Reported measurements

Experiments find that Ca3.6Na0.3K1.0Sr0.3Al9.5Si26.6O72(H2O)25.5 (C2/m, heulandite, from X-ray cell) has a density of 2.236 g/cm³.

Experiments find that CaNb2O6 has a density of 4.76 g/cm³.

Experiment gives BaAl2Si2O8 (C2/c, celsian, X-ray density) a density of 3.389 g/cm³.

Experiment gives CuSO4(H2O)5 (chalcanthite, 289 K) a density of 2.284 g/cm³.

Experiments find that Co0.644Pd0.356 (composition converted from weight percent, 293 K) has a density of 10 g/cm³.

Experiment gives Bi0.9Sm0.1FeO3 (ceramic, X-ray density, nominal composition, minor impurity phases present) a density of 8.28 g/cm³.

Experiment gives NaBO2(H2O)4 (triclinic) a density of 1.743 g/cm³.

Experiments find that KCl0.618Br0.382 (298 K) has a density of 2.302 g/cm³.

Experiments find that NaH2PO4H2O (orthorhombic) has a density of 2.04 g/cm³.

Experiment gives Ca3Mg(SiO4)2 (merwinite) a density of 3.33 g/cm³.

Experiments find that La0.64Ce1.02Pr0.09Nd0.25(CO3)3(H2O)4 (P21212, calkinsite, natural mineral) has a density of 3.28 g/cm³.

Experiments find that TaI5 (299 K) has a density of 5.8 g/cm³.

Experiment gives Na2Pb(OH)6 a density of 3.943 g/cm³.

Experiments find that Pt0.823Ru0.177 (293 K) has a density of 19.9 g/cm³.

Experiments find that KSnF3(H2O)0.5 (I4/m, experimental density) has a density of 3.71 g/cm³.

Experiment gives NaBO2 (R-3c, trigonal) a density of 2.464 g/cm³.